Task: give the experimental result for GaSbO4 (P42/mnm, rutile).
Answer: unit cell a = 4.59 Å, c = 3.03 Å

Task: give the experimental result for Fe2SiO4 (fayalite).
Answer: unit cell a = 10.49 Å, b = 6.1 Å, c = 4.83 Å

Task: give the experimental result for Mn (Fm-3m, γ, fcc, above 1100 C).
Answer: unit cell a = 3.86 Å

Q: What unit cell has been measured for BaSi2O5 (orthorhombic)?
A: c = 13.53 Å.

Q: What unit cell has been measured for ZrB (fcc)?
A: a = 4.7 Å.

Task: give the experimental result for SiO2 (silica-theta-1 (TON), porosil framework, may contain organic template).
Answer: unit cell a = 13.8 Å, b = 17.4 Å, c = 5 Å

Q: What unit cell has been measured for VO2 (monoclinic)?
A: a = 5.35 Å, b = 4.52 Å, c = 5.74 Å.

Task: give the experimental result for Tb2Ru3Ge5 (U2Co3Si5 type).
Answer: unit cell a = 9.79 Å, b = 12.41 Å, c = 5.74 Å

Task: give the experimental result for TiN (cF8).
Answer: unit cell a = 4.25 Å

Q: What unit cell has been measured for MoN (P-6m2, WC type)?
A: a = 2.86 Å, c = 2.8 Å.

Task: give the experimental result for B2O (powder, tetragonal).
Answer: unit cell a = 9.45 Å, c = 16.17 Å

Task: give the experimental result for Al2Si2O5(OH)4 (kaolinite).
Answer: unit cell a = 5.15 Å, b = 8.94 Å, c = 7.4 Å